Values from experiment

Researchers measured Pb(Ni0.33Ta0.67)O3 and found that its ferroelectric Curie temperature is -180 °C.

Researchers measured BaTiO3 (tetragonal perovskite, approximate, tetragonal to cubic) and found that its ferroelectric Curie temperature is 120 °C.

When K0.475Na0.475Li0.05Nb0.95Ta0.05O3 (ceramic, perovskite) is measured, the ferroelectric Curie temperature is 427 °C.

When ((K0.5Na0.5)(Nb0.96Sb0.04)O3)0.96(Zn0.025(Bi0.5K0.5)0.975ZrO3)0.04 (ceramic, perovskite, R-T coexistence) is measured, the ferroelectric Curie temperature is 250 °C.

Researchers measured Pb(Zr0.49Ti0.51)0.94Mn0.021Sb0.016Dy0.012W0.012O3 (P4mm, ceramic, tetragonal perovskite, at 1 kHz, heating) and found that its ferroelectric Curie temperature is 284 °C.

Researchers measured Ba0.85Pb0.15TiO3 and found that its ferroelectric Curie temperature is 180 °C.

Researchers measured Bi5Ti3FeO15 (ceramic) and found that its ferroelectric Curie temperature is 761 °C.

Researchers measured Sr2NaNb5O15 (tetragonal tungsten bronze) and found that its ferroelectric Curie temperature is 270 °C.

When NaNO2 is measured, the ferroelectric Curie temperature is 163.6 °C.

When Sr0.92Gd0.053Bi4Ti4O15 (Cmc21, ceramic) is measured, the ferroelectric Curie temperature is 557 °C.

When Ba0.856Ca0.144Hf0.0832Ti0.9168O3 (ceramic, approximate) is measured, the ferroelectric Curie temperature is 106 °C.

When Ba0.85Ca0.15Ti0.9Zr0.1O3 (ceramic, [001]-textured ceramic, 70% texture) is measured, the ferroelectric Curie temperature is 85 °C.

When Pb(Co0.33Nb0.67)O3 is measured, the ferroelectric Curie temperature is -70 °C.

When Ba0.94Sr0.06Zr0.18Ti0.82O3 (ceramic, tape cast, 150 um thick) is measured, the ferroelectric Curie temperature is 34 °C.

Researchers measured LiNbO3 (50 mol% Li2O, stoichiometric) and found that its ferroelectric Curie temperature is 1180 °C.

Researchers measured Na0.5K0.5NbO3 (ceramic, cubic to tetragonal transition) and found that its ferroelectric Curie temperature is 420 °C.